Values from experiment

Q: What unit cell has been measured for Ca3Fe2TiO8 (orthorhombic vacancy-ordered perovskite)?
A: a = 5.44 Å, b = 11.21 Å, c = 5.53 Å.

Task: give the experimental result for Cu2ZnSnS4 (off-stoichiometric, Cu/(Zn+Sn)=0.99, Zn/Sn=0.90).
Answer: unit cell a = 5.43 Å, c = 10.84 Å

Task: give the experimental result for Cu3Au (simple cubic, cP4).
Answer: unit cell a = 3.75 Å

Task: give the experimental result for LuRu2 (P63/mmc, C14).
Answer: unit cell a = 5.2 Å, c = 8.72 Å

Q: What unit cell has been measured for Li4SrN2 (I41/amd)?
A: a = 3.82 Å, c = 27.04 Å.

Q: What unit cell has been measured for AlPO4 (berlinite (trigonal), 298 K)?
A: a = 4.94 Å, c = 10.95 Å.

Q: What unit cell has been measured for CrO3 (orthorhombic)?
A: b = 8.56 Å.

Q: What unit cell has been measured for HgGa2Se4 (tetragonal)?
A: a = 5.69 Å.

Q: What unit cell has been measured for Hf3AlN (orthorhombic)?
A: a = 3.32 Å, c = 8.86 Å.

Q: What unit cell has been measured for CrN (Fm-3m, NaCl type, stoichiometric)?
A: a = 4.15 Å.

Q: What unit cell has been measured for HoCoB4 (298 K)?
A: a = 5.88 Å, b = 11.36 Å, c = 3.38 Å.

Task: give the experimental result for Si7Al9O23N3 (low-X (triclinic superlattice of high-X), composition approximate).
Answer: unit cell a = 9.68 Å, b = 8.56 Å, c = 11.21 Å

Q: What unit cell has been measured for Cu2MnGeS4 (orthorhombic)?
A: c = 6.24 Å.

Q: What unit cell has been measured for Au2Pb (Fd-3m, C15 (Cu2Mg type))?
A: a = 7.93 Å.

Task: give the experimental result for ZrS3 (monoclinic, ZrSe3 type A, first setting, unique axis c along chains).
Answer: unit cell a = 5.12 Å, b = 8.98 Å, c = 3.62 Å

Q: What unit cell has been measured for Ca9(H2O)2(PO4)6 (P63/m, H5_7 type)?
A: a = 9.27 Å, c = 6.89 Å.

Task: give the experimental result for LiZnVO4 (spinel, high-pressure form).
Answer: unit cell a = 8.31 Å

Task: give the experimental result for Cs2NH4WO3F3 (Fm-3m, cubic Fm-3m).
Answer: unit cell a = 9.3 Å

Q: What unit cell has been measured for SrSO4 (celestite)?
A: a = 8.38 Å, b = 5.37 Å, c = 6.85 Å.

Q: What unit cell has been measured for ZnCO3 (R-3c, G0_1 type)?
A: a = 4.64 Å, c = 14.98 Å.

Task: give the experimental result for WGe2 (α, PbCl2 type, synthesised at high pressure).
Answer: unit cell a = 6.4 Å, c = 8.54 Å

Q: What unit cell has been measured for Cr3B0.2P0.8 (tetragonal)?
A: a = 9.13 Å, c = 4.54 Å.

Q: What unit cell has been measured for Th2Fe17?
A: a = 8.57 Å, c = 12.47 Å.

Q: What unit cell has been measured for Mg5(SiO4)2(OH)2 (chondrodite, synthetic, P21/b setting with a unique, alpha 108.71 deg)?
A: a = 4.75 Å, b = 10.35 Å, c = 7.91 Å.